Measured properties

Ti3SiC2 (298 K) | lab-measured | thermal conductivity 34 W/(m K)
Cu (Fm-3m, fcc) | lab-measured | thermal conductivity 381 W/(m K)
Mg3Sb2 (lattice part, undoped p-type, approximate, 300 K) | lab-measured | thermal conductivity 1.4 W/(m K)
U (high purity, 10 K) | lab-measured | thermal conductivity 10 W/(m K)
Al2O3 (R-3c, ceramic, corundum, sintered corundum, 1173 K) | lab-measured | thermal conductivity 5.4 W/(m K)
SiC (ceramic, substrate ceramic, 298 K) | lab-measured | thermal conductivity 270 W/(m K)
ZrCo0.9Ni0.1Sb (F-43m, half-Heusler, n-type, approximate value, 298 K) | lab-measured | thermal conductivity 12 W/(m K)
NaNO3 (solid) | lab-measured | thermal conductivity 0.56 W/(m K)
BN (ceramic, hexagonal, hot-pressed, perpendicular to pressing direction, 1366 K) | lab-measured | thermal conductivity 18 W/(m K)
S (200 K) | lab-measured | thermal conductivity 0.4 W/(m K)
GdCa4O(BO3)3 (along X (dielectric axis), 424 K) | lab-measured | thermal conductivity 2.2 W/(m K)
H2 (solid, para-hydrogen, at melting point, 13.803 K) | lab-measured | thermal conductivity 0.9 W/(m K)
Al2O3 (ceramic, 99.5% purity) | lab-measured | thermal conductivity 25 W/(m K)
PbTe (p-type, 1.0 at.% Na, 573 K) | lab-measured | thermal conductivity 1.6 W/(m K)
Te (bulk, along chains, approximate, along c, 300 K) | lab-measured | thermal conductivity 3 W/(m K)
La2Zr2O7 (ceramic, pyrochlore, approximate value, 873 K) | lab-measured | thermal conductivity 1.6 W/(m K)
SiC (ceramic, beta, sintered with B and C, near full density, 298 K) | lab-measured | thermal conductivity 114 W/(m K)
Al6Si2O13 (ceramic, mullite, dense) | lab-measured | thermal conductivity 5.1 W/(m K)
KAlSi3O8 (powder, orthoclase, bulk mineral average, from water-saturated powder) | lab-measured | thermal conductivity 2.3 W/(m K)
ThO2 (average over the temperature range, 473 to 1273 K) | lab-measured | thermal conductivity 5.8 W/(m K)
SiC (ceramic, sintered with Al2O3 additive, high-purity beta-SiC powder, 298 K) | lab-measured | thermal conductivity 70 W/(m K)
SiO2 (amorphous, 673 K) | lab-measured | thermal conductivity 1.9 W/(m K)
SiO2 (amorphous, fused silica glass, 300 K) | lab-measured | thermal conductivity 1.4 W/(m K)
Si (film, undoped single-crystalline thin film, unpatterned, reduced by film thickness) | lab-measured | thermal conductivity 75 W/(m K)
BN (polycrystal, CVD ceramic, along a, 298 K) | lab-measured | thermal conductivity 63 W/(m K)
Na (solid at its melting point) | lab-measured | thermal conductivity 120 W/(m K)
U (473 K) | lab-measured | thermal conductivity 31 W/(m K)
Au (298 K) | lab-measured | thermal conductivity 296 W/(m K)
TiB2 (ceramic, hexagonal, indicative value, 1273 K) | lab-measured | thermal conductivity 80 W/(m K)
Al2O3 (ceramic, 99.7% alumina, bulk density 3.88 g/cm3, 323 K) | lab-measured | thermal conductivity 32 W/(m K)
Fe (673 K) | lab-measured | thermal conductivity 49 W/(m K)
Co (700 K) | lab-measured | thermal conductivity 62 W/(m K)